Measured properties

| compound | heat of fusion [kJ/mol], measured |
|---|---|
| Mg2Pb (Fm-3m, fluorite) | 39 |
| B5H9 | 6.1 |
| SiO2 (quartz I) | 8.535 |
| P (white) | 0.659 |